Laboratory data

By experiment, one obtains for CdS (P63mc, at 633 nm, wurtzite, r13, clamped) a Pockels coefficient of 1.1 pm/V. Measurements on KH2PO4 (r63, unclamped, magnitude only) yield a Pockels coefficient of 9.4 pm/V. By experiment, one obtains for CsTiOAsO4 (at 633 nm, r13) a Pockels coefficient of 14 pm/V. By experiment, one obtains for KTa0.62Nb0.38O3 (r33, unclamped) a Pockels coefficient of 400 pm/V. By experiment, one obtains for BaTiO3 (P4mm, at 546 nm, tetragonal perovskite, effective rc = r33-(no/ne)^3 r13, clamped) a Pockels coefficient of 23 pm/V. Measurements on Sr0.75Ba0.25Nb2O6 (tungsten bronze, r33) yield a Pockels coefficient of 1400 pm/V. Measurements on LiNbO3 (at 633 nm, effective rc, unclamped) yield a Pockels coefficient of 21 pm/V. Measurements on CuCl (at 3390 nm, cubic, r41, high frequency (clamped)) yield a Pockels coefficient of 2.2 pm/V. By experiment, one obtains for LiTaO3 (R3c, at 633 nm, r22) a Pockels coefficient of -0.2 pm/V. By experiment, one obtains for KH2PO4 (paraelectric, point group -42m, r41, unclamped) a Pockels coefficient of 8.6 pm/V. Measurements on KH2AsO4 (at 535 nm, tetragonal, r63, clamped, 293 K) yield a Pockels coefficient of 8.3 pm/V. By experiment, one obtains for BaTiO3 (at 488 nm, r42 = r51) a Pockels coefficient of 1640 pm/V. By experiment, one obtains for LiNbO3 (at 633 nm, r13, adiabatic, about 10 kHz) a Pockels coefficient of 9.6 pm/V. Measurements on CuGaS2 (I-42d, at 1150 nm, chalcopyrite, r63, clamped) yield a Pockels coefficient of 1.7 pm/V. Measurements on CdS (P63mc, at 3390 nm, wurtzite, r33, unclamped) yield a Pockels coefficient of 2.9 pm/V. Measurements on BaB2O4 (at 632.8 nm, β, r22, unclamped, 298 K) yield a Pockels coefficient of 2.2 pm/V.